{"formula": "La0.803Sr0.197Cr0.92Co0.08O3 (ceramic, in air, oxygen content nominal, 1273 K)", "source": "experimental", "linear thermal expansion coefficient [10⁻⁶/K]": 9.8}